Na2Ca2Al6Si9O30(H2O)8 (mesolite) was studied experimentally, and its unit cell equals a = 18.4 Å, b = 56.66 Å, c = 6.54 Å.
As measured, LaPdTl (P-62m, Fe2P type) is found to have a unit cell of a = 7.873 Å, c = 4.027 Å.
As measured, Se (trigonal, 291 K) is found to have a unit cell of a = 4.363 Å, c = 4.96 Å.
GdO(OH) (monoclinic) was studied experimentally, and its unit cell equals a = 6.06 Å, b = 3.71 Å, c = 4.34 Å.
LiAl11O17 (P63/mmc, β-alumina, nonstoichiometric, about 25% excess alkali oxide) was studied experimentally, and its unit cell equals c = 22.57 Å.
As measured, NaZnBP2O8(H2O) (hexagonal) is found to have a unit cell of a = 9.54 Å, c = 14.778 Å.
Y2Fe14B (P42/mnm, 300 K) was studied experimentally, and its unit cell equals a = 8.761 Å, c = 12.032 Å.
Cr3AsC (filled Re3B type) was studied experimentally, and its unit cell equals a = 3.057 Å, b = 10.213 Å, c = 7.47 Å.
As measured, Fe0.2Rh0.8 (fcc, furnace cooled from 1000 °C) is found to have a unit cell of a = 3.78 Å.
As measured, LaAlO3 (perovskite (E2_1), indexed as cubic perovskite type) is found to have a unit cell of a = 3.79 Å.
As measured, MnSiO3 (rhodonite) is found to have a unit cell of a = 7.699 Å, b = 12.22 Å, c = 6.702 Å.
As measured, Cs2AgYCl6 (Fm-3m, elpasolite (cubic K2NaAlF6 type)) is found to have a unit cell of a = 10.693 Å.